Values from experiment

LaPO4 (monazite) by measurement -> unit cell a = 6.836 Å, b = 7.07 Å, c = 6.503 Å
K6Si2Te6 (monoclinic) by measurement -> unit cell a = 9.652 Å, b = 13.621 Å, c = 8.902 Å
NiO (powder, cubic, crystallite size 13.6 nm, 298 K) by measurement -> unit cell a = 4.181 Å
Cr7C3 (hexagonal) by measurement -> unit cell c = 4.523 Å
MgSiO3 (I41/a, majorite (tetragonal garnet)) by measurement -> unit cell a = 11.501 Å, c = 11.48 Å
Ag0.01WO3 (tungsten bronze) by measurement -> unit cell a = 7.35 Å, b = 3.73 Å, c = 3.85 Å
BeB9 (hexagonal) by measurement -> unit cell a = 5.46 Å, c = 12.42 Å
(PbS)1.18TiS2 (orthorhombic misfit layer, TiS2 sublattice) by measurement -> unit cell a = 3.409 Å, b = 5.881 Å, c = 23.406 Å